Values from experiment

| composition | thermal conductivity [W/(m K)], measured |
|---|---|
| MgAl2O4 (ceramic, spinel, corrected to zero porosity, 1273 K) | 5.77 |
| Si (Fd-3m, diamond cubic, 700 K) | 52 |
| Sn (superconducting state; typical value, depends on purity and specimen size, 0.6 K) | 15 |
| LiYF4 (undoped, 100 K) | 24 |
| Cd (P63/mmc, hcp, along c, 298 K) | 83.7 |
| Au0.9997Fe0.0003 (annealed, residual resistivity ratio 9.0, 80 K) | 250 |
| Tc (polycrystal, 800 K) | 51 |
| Al2O3 | 25.1 |
| Tl (mean over 0-100 C, 273 to 373 K) | 45.5 |
| PbO (polycrystal, 311 K) | 2.9 |
| GdCa4O(BO3)3 (along b, 545 K) | 1.18 |
| Li (298 K) | 84.8 |
| MgO (smoothed by polynomial fit, 250 K) | 54.96 |
| LiB3O5 | 3.5 |
| Rh (smoothed fit to data, 298 K) | 150.08 |
| Os | 87.5 |
| Al2O3 (R-3c, sapphire, Ti-doped laser crystal) | 33 |
| GdCa4O(BO3)3 (along Z (dielectric axis), 525 K) | 1.789 |
| SiO2 (amorphous, fused quartz) | 1.34 |
| Hf (323 K) | 22.3 |
| BeO (ceramic, approximate typical value, dense, fine-grained, 773 K) | 70 |
| C (monolayer, graphene, single layer supported on copper, CVD, in the basal plane) | 370 |
| KNO3 (polycrystal, pressed at 8,000 atm, 273 K) | 2.1 |
| Ir (from smoothed fit to data, 1200 K) | 120.39 |
| Pb (73 K) | 43.3 |
| C (polycrystal, diamond, CVD, 298 K) | 2000 |
| Gd (in the basal plane, 80 K) | 16 |
| SiC (ceramic, liquid-phase-sintered) | 77 |
| Cu (150 K) | 428 |
| ZnGeP2 (in the basal plane) | 35 |
| Lu2SiO5 (C2/c, monoclinic C) | 5.3 |
| Y3Fe5O12 (along [100], 80 K) | 37 |